Experiments find that TiCu2 (VAu2 type) has a unit cell of a = 4.36 Å.
Experiments find that Fe (Fm-3m, γ, fcc) has a unit cell of a = 3.67 Å.
Experiments find that Sm(Rh0.85Ru0.15)4B4 (I41/acd, LuRu4B4 type) has a unit cell of a = 7.52 Å, c = 14.95 Å.
Experiment gives WGe2 (I4/mmm, powder, MoSi2 type, Ge-rich limit of homogeneity range, quenched from 77 kbar synthesis) a unit cell of a = 3.32 Å, c = 8.19 Å.
Experiment gives Te(OH)6(Cs2NaP3O9) a unit cell of a = 12.95 Å, b = 9.17 Å, c = 13.41 Å.
Experiments find that NdCrO3 (orthorhombic Pbnm) has a unit cell of a = 5.41 Å, b = 5.47 Å, c = 7.7 Å.
Experiments find that Sn10Sb2FeSe19 (triclinic misfit layer structure, pseudo-hexagonal layer subcell of incommensurate structure) has a unit cell of a = 3.83 Å, b = 6.58 Å, c = 12.15 Å.
Experiment gives Au61.1Ga25.0Ca13.9 (Pa-3, 2/1 approximant, Tsai-type) a unit cell of a = 23.94 Å.
Experiment gives NbN0.92 (P63/mmc, δ', NiAs type) a unit cell of a = 2.97 Å, c = 5.55 Å.
Experiments find that Ag1.55Cu0.45S (jalpaite, tetragonal (III), 298 K) has a unit cell of a = 8.67 Å, c = 11.76 Å.
Experiment gives NaLi1.5Al7.5(BO3)3Si6O18(OH)3F (R3m, elbaite, value labelled ideal composition) a unit cell of a = 15.81 Å, c = 7.08 Å.
Experiment gives Ca2Al(AlSi3O10)(OH)2 (prehnite) a unit cell of a = 4.65 Å, b = 5.49 Å, c = 18.52 Å.